{"formula": "K2(UO2)2(V2O8)", "source": "measured", "monoclinic angle β [°]": 104}
{"formula": "Li2(UO2)3(SeO3)2O2(H2O)6 (P21/c setting)", "source": "measured", "monoclinic angle β [°]": 99}
{"formula": "H3PO4(H2O)0.5 (monoclinic)", "source": "measured", "monoclinic angle β [°]": 110}
{"formula": "Pb5Sb4S11 (α, monoclinic, mineral boulangerite)", "source": "measured", "monoclinic angle β [°]": 101}
{"formula": "Na3Nd(BO3)2 (monoclinic)", "source": "measured", "monoclinic angle β [°]": 122}
{"formula": "KFe0.75Mg2.25AlSi3O10(OH)2 (powder, biotite)", "source": "measured", "monoclinic angle β [°]": 100}
{"formula": "CrTiF5 (monoclinic, 298 K)", "source": "measured", "monoclinic angle β [°]": 125}
{"formula": "Na3Zr2Si2PO12 (NASICON, monoclinic)", "source": "measured", "monoclinic angle β [°]": 124}
{"formula": "CaSnSiO5 (malayaite, synthetic)", "source": "measured", "monoclinic angle β [°]": 114}
{"formula": "BaBiO3 (type 1 polymorph, monoclinic I2/m, synthesized or heat treated below 800 C, 298 K)", "source": "measured", "monoclinic angle β [°]": 90}
{"formula": "U8O19 (δ-U3O7, monoclinic)", "source": "measured", "monoclinic angle β [°]": 90}
{"formula": "Mn(HSO4)2", "source": "measured", "monoclinic angle β [°]": 116}